## RbI (experimental input to 80 K lattice-dynamics calculation)
Experimental results
static permittivity: 4.57

## Al2O3 (R-3c, corundum, in the basal plane, 770 K)
Experimental results
static permittivity: 9.92

## Zr0.8Sn0.2TiO4 (ceramic, microwave frequency)
Experimental results
static permittivity: 38.9

## CaSO4(H2O)2 (component 33, 298 K)
Experimental results
static permittivity: 10.3

## BaTiO3 (ceramic, grain size 1 um)
Experimental results
static permittivity: 6079

## SiO2 (amorphous, fused quartz, at 10 MHz)
Experimental results
static permittivity: 3.78

## SiC (labelled high frequency)
Experimental results
static permittivity: 10

## Bi12SiO20 (sillenite, unclamped)
Experimental results
static permittivity: 64

## SiO2 (quartz, at 3 GHz, approximate guide value)
Experimental results
static permittivity: 4.5

## Pb0.85Ca0.09Sr0.06Ti0.94Fe0.06O3 (ceramic, poled at 6 kV/mm, along poling axis, constant stress)
Experimental results
static permittivity: 175

## (Pb0.94Sr0.06)(Ti0.47Zr0.53)O3 (ceramic, perovskite, poled, constant stress, along poling axis, 298 K)
Experimental results
static permittivity: 1300

## CaSO4 (powder, anhydrite, 60 Hz, 250 mesh powder in liquid)
Experimental results
static permittivity: 6.09

## C (diamond, 298 K)
Experimental results
static permittivity: 5.6

## PrAlO3 (approximate)
Experimental results
static permittivity: 25

## CaTiO3 (ceramic, approximate value, 293 K)
Experimental results
static permittivity: 160

## NaNO2 (orthorhombic, eps11, constant stress, along X)
Experimental results
static permittivity: 7.4

## CdS (constant stress, at 10 kHz, along c, 77 K)
Experimental results
static permittivity: 9.48

## PI3 (293 K)
Experimental results
static permittivity: 3.66

## LiTaO3 (clamped (constant strain), along c, 298 K)
Experimental results
static permittivity: 42

## CaLi0.3Nb0.6Ti0.1O3 (ceramic, microwave frequency, oxygen-deficient (O3-delta))
Experimental results
static permittivity: 35

## CdSe (in the basal plane, 100 K)
Experimental results
static permittivity: 9.15

## Al2O3 (ceramic, at 10 GHz)
Experimental results
static permittivity: 9.7

## Al2O3 (R-3c, ceramic, corundum, microwave frequency, high purity, near theoretical density)
Experimental results
static permittivity: 10

## TlBr (cubic, 298 K)
Experimental results
static permittivity: 29.8

## Al2O3 (ceramic, 99.5% pure)
Experimental results
static permittivity: 9.5

## BeO (ceramic, sintered, density 2.8 g/cm3, at 1 MHz)
Experimental results
static permittivity: 6.5

## AlN (along c, 303 K)
Experimental results
static permittivity: 10.7

## Mg2SiO4 (forsterite, at 1 MHz, along c, 293 K)
Experimental results
static permittivity: 7.11

## MgO (Fm-3m, rocksalt, 300 K)
Experimental results
static permittivity: 9.83

## GaPO4 (low-temperature form, point group 32, clamped, along c, 298 K)
Experimental results
static permittivity: 6.6

## NdGaO3 (at 10 GHz, 300 K)
Experimental results
static permittivity: 23

## NaNO2 (clamped, at 3.3 GHz, along a)
Experimental results
static permittivity: 8